{"formula": "Cu1.8Mo6S8 (triclinic, 5 K)", "source": "lab-measured", "unit cell": "a = 6.45 Å, b = 6.533 Å, c = 6.521 Å"}
{"formula": "Na2SO4 (trigonal, high-temperature phase, above 241 C)", "source": "lab-measured", "unit cell": "a = 5.4 Å, c = 7.27 Å"}
{"formula": "Na2Se (Fm-3m, CaF2 type)", "source": "lab-measured", "unit cell": "a = 6.82 Å"}
{"formula": "ZrH1.93 (ε, face-centred tetragonal cell, in two-phase Zr-Y hydride, 298 K)", "source": "lab-measured", "unit cell": "a = 4.979 Å"}
{"formula": "ZnO (P63mc, film, wurtzite, nanogranular sputtered film annealed at 700 C)", "source": "lab-measured", "unit cell": "a = 3.251 Å, c = 5.211 Å"}
{"formula": "DyNiB4 (I4/mmm, 298 K)", "source": "lab-measured", "unit cell": "a = 7.536 Å, c = 8.522 Å"}
{"formula": "K3Cr2Cl9 (hexagonal cell)", "source": "lab-measured", "unit cell": "a = 6.84 Å"}
{"formula": "Na3Fe(SO4)3(H2O)3 (P-3, ferrinatrite)", "source": "lab-measured", "unit cell": "a = 15.57 Å, c = 8.67 Å"}
{"formula": "Li2CdSiS4 (orthorhombic)", "source": "lab-measured", "unit cell": "a = 7.611 Å, b = 6.793 Å, c = 6.304 Å"}
{"formula": "Cr(NH3)4F2I(H2O) (trans isomer)", "source": "lab-measured", "unit cell": "a = 5.033 Å, b = 16.333 Å, c = 5.539 Å"}
{"formula": "CsZnPO4 (form II, Pn21a setting, 553 K)", "source": "lab-measured", "unit cell": "a = 9.246 Å, b = 5.468 Å, c = 9.359 Å"}
{"formula": "AmF4 (monoclinic)", "source": "lab-measured", "unit cell": "a = 12.49 Å, b = 10.47 Å, c = 8.2 Å"}